Laboratory data

Experiments find that Li0.25Na0.75FeGe2O6 (ceramic, clinopyroxene, onset of incommensurately modulated magnetic order) has a Néel temperature of 15 K.
Experiment gives La2CuO4 (inert-gas annealed) a Néel temperature of 308 K.
Experiments find that Co(NH4)2(SO4)2(H2O)6 has a Néel temperature of 0.08 K.
Experiment gives CaMnSiO4 a Néel temperature of 9 K.
Experiments find that (Cu0.95Zn0.05)3Mo2O9 (5.0% Zn substituted for Cu) has a Néel temperature of 4 K.
Experiments find that Co2PO4F has a Néel temperature of 14 K.
Experiment gives NpC (becomes ferromagnetic below 220 K) a Néel temperature of 320 K.
Experiments find that NiCr2S4 (NiAs type) has a Néel temperature of 200 K.
Experiments find that Fe0.3Co0.7Si (P213, B20, helimagnetic ordering) has a Néel temperature of 7 K.
Experiment gives UPt3 (approximate, weak-moment antiferromagnetism) a Néel temperature of 5 K.
Experiments find that NiCO3 (approximate) has a Néel temperature of 25 K.
Experiment gives LaCrO3 a Néel temperature of 291 K.
Experiment gives K2ReBr6 (powder) a Néel temperature of 15.3 K.
Experiments find that CrSb (P63/mmc, NiAs type) has a Néel temperature of 673 K.
Experiment gives FeF3 (pyrochlore) a Néel temperature of 20 K.
Experiments find that LaCrO3 (Pnma, orthorhombic, G-type) has a Néel temperature of 290 K.